## ThO2 (ceramic, extrapolated to zero porosity, 298 K)
Lab-measured results
Poisson's ratio: 0.29

## ZrO2 (partially stabilised with 3 mol% Y2O3, 298 K)
Lab-measured results
Poisson's ratio: 0.31

## Sm0.58Y0.42S (Fm-3m, NaCl type, transverse strain along [1-10], along [110])
Lab-measured results
Poisson's ratio: 0.154

## SiO2 (amorphous, fused silica, derived from Young's modulus and compressibility, 298 K)
Lab-measured results
Poisson's ratio: 0.176

## PbS (polycrystal, cubic, polycrystal average from single-crystal data, 293 K)
Lab-measured results
Poisson's ratio: 0.27

## Mg2SiO4 (polycrystal, forsterite, nonporous synthetic aggregate, 298 K)
Lab-measured results
Poisson's ratio: 0.247

## Ba (Im-3m, bcc, 293 K)
Lab-measured results
Poisson's ratio: 0.229

## Al
Lab-measured results
Poisson's ratio: 0.334

## SiC (ceramic, hot pressed)
Lab-measured results
Poisson's ratio: 0.16

## Mg
Lab-measured results
Poisson's ratio: 0.277

## Tb
Lab-measured results
Poisson's ratio: 0.261

## Al2O3 (ceramic, 99.5% alumina with aluminosilicate glass, density 3.89 g/cm3)
Lab-measured results
Poisson's ratio: 0.234